Measured properties

As measured, NaAl11O17 (ceramic, beta alumina, nominal composition, 680 K) is found to have a thermal conductivity of 2.9 W/(m K).

As measured, Mo (1473 K) is found to have a thermal conductivity of 91.7 W/(m K).

Lu (smoothed by polynomial fit, 200 K) was studied experimentally, and its thermal conductivity equals 17.5 W/(m K).

As measured, CaF2 (fluorite, natural, 298 K) is found to have a thermal conductivity of 9.5 W/(m K).

As measured, Ag is found to have a thermal conductivity of 419.7 W/(m K).

Cu17.6Fe17.6S32 (I-43m, talnakhite, lattice part, 625 K) was studied experimentally, and its thermal conductivity equals 0.6 W/(m K).

As measured, U (highest-purity specimen, 100 K) is found to have a thermal conductivity of 23 W/(m K).

Y (973 K) was studied experimentally, and its thermal conductivity equals 15 W/(m K).

As measured, Al2O3 (ceramic, 99.5% Al2O3, dense, 298 K) is found to have a thermal conductivity of 29.3 W/(m K).

KAlSi3O8 (polycrystal, orthoclase, mineral aggregate, average over orientations, 298 K) was studied experimentally, and its thermal conductivity equals 2.31 W/(m K).

InSb (300 K) was studied experimentally, and its thermal conductivity equals 16 W/(m K).

Al2O3 (1073 K) was studied experimentally, and its thermal conductivity equals 12.1 W/(m K).

Al2O3 (ceramic, typical cutting-tool grade, 298 K) was studied experimentally, and its thermal conductivity equals 17 W/(m K).

As measured, U (100 K) is found to have a thermal conductivity of 21.6 W/(m K).

As measured, UO2 (ceramic, 95% dense, 2273 K) is found to have a thermal conductivity of 2.1 W/(m K).

As measured, Al2O3 (ceramic, 99.9% Al2O3, 673 K) is found to have a thermal conductivity of 13.4 W/(m K).

As measured, BeO (ceramic, 97% dense, 298 K) is found to have a thermal conductivity of 286 W/(m K).

Si3N4 (ceramic, post-sintered reaction-bonded 1900 °C 3 h, Y2O3 + MgO additives, 298 K) was studied experimentally, and its thermal conductivity equals 100 W/(m K).

TiO2 (tetragonal, 311 K) was studied experimentally, and its thermal conductivity equals 9.62 W/(m K).

Pt (200 K) was studied experimentally, and its thermal conductivity equals 73 W/(m K).

As measured, Mg0.167Ni0.167Cu0.167Co0.167Zn0.167Sc0.167O is found to have a thermal conductivity of 1.68 W/(m K).

Ta (highest-purity specimen, 1200 K) was studied experimentally, and its thermal conductivity equals 61 W/(m K).

As measured, Pd (solid metal) is found to have a thermal conductivity of 75.2 W/(m K).

Pt (273 to 373 K) was studied experimentally, and its thermal conductivity equals 73.4 W/(m K).